formula, source, optical gap [eV]
CuGaSe2 (300 K), lab-measured, 1.72
"SrGa1.07In0.93S4 (film, approximate value, Ce-doped film)", lab-measured, 2.5
"GeH0.23 (amorphous, film, extrapolated gap, hydrogenated, sputtered at 410 K, optical absorption)", lab-measured, 1.14
"C0.92H0.08 (amorphous, film, a-C:H, r.f. plasma from benzene, 150 V bias, sp3/sp2 0.3)", lab-measured, 1.6
"ZnO (P63mc, film, wurtzite, direct, doped with 4.8 at.% Co, sputtered at 275 C, Tauc plot)", lab-measured, 3.31
"SiC (R3m, 15R, transmission and reflectivity, 298 K)", lab-measured, 2.9
"La1.2Y0.8O3 (film, hexagonal, annealed at 600 °C, optical absorption)", lab-measured, 5.7
"PbTe (linear extrapolation to 0 K, approximate, 0 K)", lab-measured, 0.18
"BN (F-43m, cubic (c-BN), approximate; may be affected by defects, luminescence excitation spectroscopy)", lab-measured, 6.36
"As2S3 (amorphous, Tauc gap, bulk glass, approximate)", lab-measured, 2.4
"WO3 (amorphous, film, p-type, evaporated, stated as up to)", lab-measured, 3.5
"ZnO (P63mc, film, wurtzite, undoped)", lab-measured, 3.2
"Si0.42Ge0.58 (amorphous, film, hydrogenated amorphous alloy)", lab-measured, 1.25
"SnO2 (film, anodic passive oxide layer)", lab-measured, 3.5
"FeSi2 (film, β, direct, from alpha^2 extrapolation, sputtered film, near-infrared absorption)", lab-measured, 0.85
"Si0.770C0.230 (amorphous, film, hydrogenated a-SiC:H, glow discharge, deposited at 220 C, Tauc plot)", lab-measured, 2.05